Experimental results

composition, source, linear thermal expansion coefficient [10⁻⁶/K]
"Zr (polycrystal, 293 to 673 K)", experimental, 6.1
Ni (190 K), experimental, 10.69
"KCl (Fm-3m, rock-salt, 8 K)", experimental, 0.025
Au, experimental, 13.8
ZnS, experimental, 6.5
"(ZrO2)0.97(Y2O3)0.03 (ceramic, 298 K)", experimental, 9.6
"Al6Si2O13 (mullite, along c, 573 to 1273 K)", experimental, 5.8
"NaCl (Fm-3m, NaCl structure, 600 K)", experimental, 49.4
"Ca (α, 293 to 573 K)", experimental, 22.3
Ge (300 K), experimental, 5.9
Ga2Se3 (100 K), experimental, 5.83
"Al (polycrystal, cast, pure)", experimental, 23.4